Experimental results

- Cu0.706Zn0.294 (293 K): Young's modulus (experimental) 110 GPa
- ZnS: Young's modulus (experimental) 66.14 GPa
- Mo (annealed): Young's modulus (experimental) 330 GPa
- SiO2 (amorphous, vitreous silica): Young's modulus (experimental) 74.6 GPa
- Cr (film, electrodeposited from fluoride-containing bath, annealed 1 h at 1200 C): Young's modulus (experimental) 254.97 GPa
- Ti3AlC2: Young's modulus (experimental) 306 GPa
- Ca3Al2O6: Young's modulus (experimental) 145 GPa
- C (Fd-3m, diamond, in the (111) plane): Young's modulus (experimental) 1164 GPa
- Ni (Fm-3m, fcc, 288 K): Young's modulus (experimental) 205 GPa
- Mo (293 K): Young's modulus (experimental) 313.81 GPa
- Mg3Si2O5(OH)4 (chrysotile, natural asbestos, along fibre): Young's modulus (experimental) 164 GPa
- Fe2O3 (hematite): Young's modulus (experimental) 275 GPa
- Li3PS4 (amorphous, 75Li2S-25P2S5 glass, approximate): Young's modulus (experimental) 17 GPa
- Al2O3 (commercial FP alumina fibre, 20 um diameter): Young's modulus (experimental) 380 GPa
- Si (bulk value): Young's modulus (experimental) 170 GPa
- U0.8Pu0.2O2 (ceramic, 95% dense, 298 K): Young's modulus (experimental) 226.5 GPa
- TiB2 (ceramic, hot-pressed): Young's modulus (experimental) 555 GPa
- Fe (fiber or wire, along its axis): Young's modulus (experimental) 220 GPa
- Al18B4O33 (whisker, along its axis): Young's modulus (experimental) 392 GPa
- (ZrO2)0.9(Y2O3)0.1 (cubic, static modulus, axis approximately [100], along [100], 298 K): Young's modulus (experimental) 327 GPa
- TiC (along [100]): Young's modulus (experimental) 459 GPa
- W (bcc, 293 K): Young's modulus (experimental) 410 GPa
- Al2O3 (ceramic, typical engineering ceramic): Young's modulus (experimental) 400 GPa
- Ti: Young's modulus (experimental) 104.3 GPa
- SiO2 (amorphous, silica glass, 293 K): Young's modulus (experimental) 72 GPa
- Al2O3 (ceramic, 99.5% Al2O3, 298 K): Young's modulus (experimental) 372 GPa
- Fe (from single-crystal elastic compliances, along [100], 298 K): Young's modulus (experimental) 125 GPa
- C (graphite, along a): Young's modulus (experimental) 1060 GPa
- Ti3Al (polycrystal, stoichiometric binary, 298 K): Young's modulus (experimental) 145 GPa
- Ti (polycrystal, commercial purity, unalloyed grades, 478 K): Young's modulus (experimental) 96.5 GPa
- Si3N4 (ceramic, hot-pressed with 1% MgO, 1.2% porosity, 298 K): Young's modulus (experimental) 307 GPa
- Cu (300 K): Young's modulus (experimental) 133.2 GPa